Laboratory data

Experiments find that Tm (100 K) has a thermal conductivity of 14 W/(m K).
Experiment gives BeO (ceramic, density 2.92 g/cm3, 373 K) a thermal conductivity of 215 W/(m K).
Experiment gives TaB2 (P6/mmm, AlB2 type) a thermal conductivity of 10.9 W/(m K).
Experiment gives Ag (99.98% pure, 373 K) a thermal conductivity of 414 W/(m K).
Experiment gives Pt (commercially pure, 293 K) a thermal conductivity of 73 W/(m K).
Experiment gives Ti3SiC2 (312 MAX phase, 298 K) a thermal conductivity of 40 W/(m K).
Experiments find that Pd (fcc, 293 K) has a thermal conductivity of 71.1 W/(m K).
Experiments find that Al (473 K) has a thermal conductivity of 228 W/(m K).
Experiments find that SiO2 (amorphous, fused silica, 298 K) has a thermal conductivity of 1.42 W/(m K).
Experiment gives GaSb (1.5e+17 carriers per cm³, p-type, 300 K) a thermal conductivity of 36 W/(m K).
Experiment gives Al (673 K) a thermal conductivity of 227.95 W/(m K).
Experiments find that MgO (298 K) has a thermal conductivity of 34.3 W/(m K).